Values from experiment

By experiment, one obtains for PbCuNd(CO3)3(OH)(H2O)1.5 (Pnma, at 589 nm, schuilingite-(Nd), middle principal value) a refractive index of 1.8. Measurements on NaZn3(AsO4)(AsO3OH)2 (C2/c, at 589 nm, o'danielite, natural sample with 2.9% MgO, middle principal value) yield a refractive index of 1.8. By experiment, one obtains for CuSO4(H2O)5 (at 589 nm, triclinic, greatest principal value) a refractive index of 1.5. Measurements on LiIO3 (at 404.7 nm, along c, 298 K) yield a refractive index of 1.8. Measurements on MgF2 (at 60 nm, in the basal plane) yield a refractive index of 1. By experiment, one obtains for BaAl12O19 (at 589 nm, hexagonal, along c) a refractive index of 1.7. Measurements on Cu3(WO4)2(OH)2 (at 589 nm, cuprotungstite, along c) yield a refractive index of 2.1. Measurements on MgAl2O4 (at 589 nm, spinel) yield a refractive index of 1.7.